Measurements on KNbO3 (orthorhombic) yield a piezoelectric coefficient d33 of 24.5 pC/N.
Measurements on Ba(Zr0.2Ti0.8)O3 (ceramic, spark plasma sintered at 1100 C, annealed at 1300 C) yield a piezoelectric coefficient d33 of 126 pC/N.